Reported measurements

[measured] Ce (P63/mmc, hexagonal, La type, form stable from -150 to -10 C): unit cell = a = 3.68 Å, c = 11.92 Å
[measured] Ag(NH4)2Bi(NO2)6 (Fm-3, K3Co(NO2)6 type): unit cell = a = 11.1 Å
[measured] NpMn2Si2 (I4/mmm, ThCr2Si2 type): unit cell = a = 3.9 Å, c = 9.54 Å
[measured] Li2S (Fm-3m, C1 (fluorite or antifluorite type)): unit cell = a = 5.7 Å
[measured] YF3 (orthorhombic YF3 type): unit cell = a = 6.35 Å, b = 6.85 Å, c = 4.39 Å
[measured] ZrTe5 (orthorhombic, c axis along chains): unit cell = a = 13.73 Å, b = 14.5 Å, c = 3.99 Å
[measured] Rb2PtCl3F3 (powder, cubic): unit cell = a = 9.5 Å
[measured] K2ThO3 (monoclinic, monoclinic cell, pseudo-hexagonal): unit cell = a = 6.41 Å, b = 11.09 Å, c = 12.72 Å
[measured] InAlMgO4 (R-3m, (1,1)-type): unit cell = c = 25.63 Å
[measured] CoH(PF3)4 (molecular crystal grown at about -125 C): unit cell = a = 13.02 Å, b = 7.63 Å, c = 13.08 Å
[measured] DyCrO3 (orthorhombic): unit cell = a = 5.27 Å
[measured] RhV3 (Pm-3n, A15): unit cell = a = 4.78 Å